Laboratory data

In the laboratory, SiC (P63mc, 6H, n-type, approximate value, after sufficient etching, with Au) shows a Schottky barrier for electrons of 2 eV.
In the laboratory, Si ((111) face, n-type, with Mo) shows a Schottky barrier for electrons of 0.6 eV.
According to lab measurements, Si ((111) face, effective zero-bias barrier, unreconstructed (1x1) interface, ideality factor 1.08, with Ag, 298 K) has a Schottky barrier for electrons of 0.74 eV.
According to lab measurements, GaAs (TiW silicide gate of unstated composition, approximate value, after annealing up to 850 C, ideality factor 1.1) has a Schottky barrier for electrons of 0.78 eV.
In the laboratory, Si ((111) face, n-type, with PtSi) shows a Schottky barrier for electrons of 0.84 eV.
In the laboratory, GaAs (n-type, approximate, nearly independent of gate metal, with Al) shows a Schottky barrier for electrons of 0.8 eV.
According to lab measurements, SiC (4.8e+15 carriers per cm³, 4H, Ti/Al contact on n-type epilayer, ideality factor 1.12, with Ti, 293 K) has a Schottky barrier for electrons of 1.2 eV.
In the laboratory, GaAs (n-type, highest reported value, with Sb, 300 K) shows a Schottky barrier for electrons of 0.86 eV.
In the laboratory, GaAs ((100) face, n-type, 3 A Te interlayer, with Ag) shows a Schottky barrier for electrons of 0.84 eV.
According to lab measurements, ZnO ((000-1) face, low defect density, no plasma clean, ideality factor 1.66, with Ir) has a Schottky barrier for electrons of 0.54 eV.
In the laboratory, GaAs (n-type, with Co) shows a Schottky barrier for electrons of 0.86 eV.
In the laboratory, Si ((100) face, n-type Si, polycrystalline silicide, with HfSi) shows a Schottky barrier for electrons of 0.53 eV.
In the laboratory, GaAs (1.2 ML Ga interlayer between Sb and n-GaAs, as grown, with Sb) shows a Schottky barrier for electrons of 1.01 eV.
In the laboratory, ZnO (n-type, highest reported value, with Ag, 300 K) shows a Schottky barrier for electrons of 0.68 eV.
In the laboratory, Si (n-type Si, contact is silicide formed by reaction of the metal, with Ho) shows a Schottky barrier for electrons of 0.37 eV.
In the laboratory, SiC (P63mc, (0001) face, 4H, annealed at 500 C, with Ti0.58W0.42) shows a Schottky barrier for electrons of 1.18 eV.
According to lab measurements, SrTiO3 (n-type, in air, with Rh) has a Schottky barrier for electrons of 1 eV.
According to lab measurements, Si (n-type, approximate typical value, thin silicide layer forms at interface, with Pt) has a Schottky barrier for electrons of 0.85 eV.
According to lab measurements, Si ((100) face, 30 s wet etched, possible thin interfacial layer, with Au, 298 K) has a Schottky barrier for electrons of 0.94 eV.
In the laboratory, Ge (n-type, highest reported value, with Ru, 300 K) shows a Schottky barrier for electrons of 0.38 eV.
According to lab measurements, Ge (n-type, with Au) has a Schottky barrier for electrons of 0.503 eV.
In the laboratory, SiO2 (amorphous, typical value, with Cu) shows a Schottky barrier for electrons of 3.8 eV.
In the laboratory, GaAs ((100) face, MBE c(2x8) surface, with Ag) shows a Schottky barrier for electrons of 0.83 eV.
According to lab measurements, SiO2 (amorphous, film, with Ag) has a Schottky barrier for electrons of 4.1 eV.
According to lab measurements, GaAs ((100) face, thin native oxide at interface, with Au) has a Schottky barrier for electrons of 0.9 eV.
According to lab measurements, SiC (P63mc, 6H, n-type, with Cs) has a Schottky barrier for electrons of 0.57 eV.
According to lab measurements, SiC (P63mc, (0001) face, 4H, n-type, ideality 1.02, with Au) has a Schottky barrier for electrons of 1.73 eV.
In the laboratory, Si (5e+16 carriers per cm³, n-type, approximate value, with Al) shows a Schottky barrier for electrons of 0.6 eV.
In the laboratory, Si ((001) face, laterally homogeneous, image-force corrected, with TiSi2) shows a Schottky barrier for electrons of 0.6 eV.
In the laboratory, Si (n-type Si, silicide formed by rapid thermal annealing, ideality factor 1.08, with TiSi2) shows a Schottky barrier for electrons of 0.52 eV.
In the laboratory, GaAs ((100) face, n-type, 20 A Se interlayer, with Au) shows a Schottky barrier for electrons of 0.96 eV.
In the laboratory, GaAs ((110) face, n-type, UHV-cleaved, after annealing at 405 C in N2, with Ag) shows a Schottky barrier for electrons of 0.91 eV.